In the laboratory, B4C shows a microindentation hardness of 28 GPa.
In the laboratory, WC (hexagonal) shows a microindentation hardness of 18 GPa.
According to lab measurements, SiO2 has a microindentation hardness of 11.131 GPa.
According to lab measurements, BeSe (F-43m, sphalerite) has a microindentation hardness of 2.54 GPa.
In the laboratory, CdGeP2 shows a microindentation hardness of 8.338 GPa.
According to lab measurements, Ge has a microindentation hardness of 7.644 GPa.
In the laboratory, AgInSe2 shows a microindentation hardness of 2.3 GPa.
In the laboratory, TiSi2 shows a microindentation hardness of 7 GPa.
According to lab measurements, WC (ceramic) has a microindentation hardness of 22 GPa.
In the laboratory, InAs shows a microindentation hardness of 3.84 GPa.
In the laboratory, Hf0.2Mo0.2Ta0.2Nb0.2Ti0.2B2 (ceramic, load 1.96 N, 92.2% dense) shows a microindentation hardness of 22.5 GPa.
According to lab measurements, Al4SiO8 (Pbam, (001) face, mullite, approximate, 1673 K) has a microindentation hardness of 4 GPa.
In the laboratory, SiC shows a microindentation hardness of 28.2 GPa.
According to lab measurements, CrB2 (load 1 N, 298 K) has a microindentation hardness of 10.9 GPa.
According to lab measurements, VB2 (hexagonal) has a microindentation hardness of 20.8 GPa.
According to lab measurements, OsSi (load 1 N) has a microindentation hardness of 14.2 GPa.
According to lab measurements, TaB2 has a microindentation hardness of 25.3 GPa.
According to lab measurements, TaN has a microindentation hardness of 32.36 GPa.
In the laboratory, TiB shows a microindentation hardness of 27 GPa.
According to lab measurements, TaN (cubic, 298 K) has a microindentation hardness of 32 GPa.
According to lab measurements, Ga2O3 ((100) face) has a microindentation hardness of 6.37 GPa.
According to lab measurements, Cu2GeS3 (high-temperature form) has a microindentation hardness of 4.55 GPa.
According to lab measurements, ZrO2 has a microindentation hardness of 12 GPa.
In the laboratory, VB2 shows a microindentation hardness of 21.07 GPa.
In the laboratory, C (Fd-3m, diamond) shows a microindentation hardness of 98 GPa.
In the laboratory, ZrC (2003 K) shows a microindentation hardness of 1.3 GPa.
In the laboratory, HfC0.99 shows a microindentation hardness of 27 GPa.
In the laboratory, ZnS shows a microindentation hardness of 1.7 GPa.